Measured properties

compound & method & heat capacity [J/(mol K)] \\
\hline
SrTiO3 (298 K) & experiment & 94.78 \\
W (labelled c_v in source, 293 K) & experiment & 24.6 \\
Y2O3 (298 K) & experiment & 97.15 \\
Ca2P2O7 (298 K) & experiment & 187.8 \\